Measured properties

According to lab measurements, Co0.8Ni0.2 (polycrystal, ferromagnetic region, for Ni, 1118 to 1321 K) has a diffusion prefactor D0 of 1.66 cm²/s. According to lab measurements, InSb (for Zn, 635 to 781 K) has a diffusion prefactor D0 of 0.5 cm²/s. According to lab measurements, V0.005Zr0.995 (polycrystal, for V, 1166 to 1480 K) has a diffusion prefactor D0 of 5.5e-05 cm²/s. According to lab measurements, Ag (fcc, slight Arrhenius curvature, for Ag) has a diffusion prefactor D0 of 0.44 cm²/s. According to lab measurements, Ge (substitutional, for Cu, 873 to 973 K) has a diffusion prefactor D0 of 0.04 cm²/s. In the laboratory, Fe (α, chemical diffusion, 10-20 at% Cr, for Cr, 1096 to 1713 K) shows a diffusion prefactor D0 of 1.48 cm²/s. In the laboratory, Fe (α, for Fe, 1081 to 1157 K) shows a diffusion prefactor D0 of 2.01 cm²/s. According to lab measurements, Co0.48Ga0.52 (polycrystal, for Co) has a diffusion prefactor D0 of 917 cm²/s. In the laboratory, Se (polycrystal, for Ge) shows a diffusion prefactor D0 of 9.4e-06 cm²/s. According to lab measurements, Si (positive-defect term, proportional to ni/n, for B) has a diffusion prefactor D0 of 0.72 cm²/s. According to lab measurements, Ni (for H) has a diffusion prefactor D0 of 0.00204 cm²/s. According to lab measurements, Si (outdiffusion, for Fe, 373 to 773 K) has a diffusion prefactor D0 of 0.00063 cm²/s. In the laboratory, Ag0.935Cd0.065 (for Cd, 773 to 1173 K) shows a diffusion prefactor D0 of 0.33 cm²/s. In the laboratory, Ag (polycrystal, for Au, 929 to 1178 K) shows a diffusion prefactor D0 of 0.41 cm²/s. In the laboratory, Ni0.7845Mn0.1708Al0.0447 (for Mn) shows a diffusion prefactor D0 of 1.39 cm²/s. According to lab measurements, CdTe (for Au, 600 to 1000 K) has a diffusion prefactor D0 of 67 cm²/s. In the laboratory, ZnCr2O4 (Fd-3m, spinel, for Zn) shows a diffusion prefactor D0 of 60 cm²/s. In the laboratory, Si (interstitial diffusion, intrinsic Si, for Mn, 1173 to 1473 K) shows a diffusion prefactor D0 of 0.00069 cm²/s. In the laboratory, Si (for H, 1243 to 1473 K) shows a diffusion prefactor D0 of 0.0079 cm²/s. In the laboratory, Zn (for Zn) shows a diffusion prefactor D0 of 0.4 cm²/s. In the laboratory, Fe (Fm-3m, γ (fcc), for C) shows a diffusion prefactor D0 of 0.25 cm²/s. In the laboratory, Ti (Im-3m, β, above about 1200 C, for P) shows a diffusion prefactor D0 of 5 cm²/s. According to lab measurements, Fe (Im-3m, α (bcc), for H) has a diffusion prefactor D0 of 0.0022 cm²/s. According to lab measurements, Ni (Fm-3m, fcc, self-diffusion, for Ni, 1143 to 1523 K) has a diffusion prefactor D0 of 1.27 cm²/s. In the laboratory, Ag (for Zn, 970 to 1225 K) shows a diffusion prefactor D0 of 0.532 cm²/s. According to lab measurements, Fe0.3Ni0.7 (Fm-3m, gamma, chemical interdiffusion, for Ni, 1273 to 1563 K) has a diffusion prefactor D0 of 38.5 cm²/s. According to lab measurements, Al (chemical diffusion, 0.022 at.% Be, for Be, 773 to 908 K) has a diffusion prefactor D0 of 126 cm²/s. According to lab measurements, ZnS (hexagonal, 0.5 atm S2 vapor, 45 deg from c axis, may have partly transformed to zinc blende, for S, 973 to 1164 K) has a diffusion prefactor D0 of 700000 cm²/s. According to lab measurements, Mg (for Sn, 748 to 903 K) has a diffusion prefactor D0 of 4.3 cm²/s. In the laboratory, Nb (lattice diffusion, T >= 273 K, for H) shows a diffusion prefactor D0 of 0.0005 cm²/s. According to lab measurements, NaCl (extrinsic range, impurity-dependent, for Na) has a diffusion prefactor D0 of 1.6e-06 cm²/s. In the laboratory, Ag (fcc, high-temperature part of curved Arrhenius plot, for Ag, 594 to 994 K) shows a diffusion prefactor D0 of 3.3 cm²/s.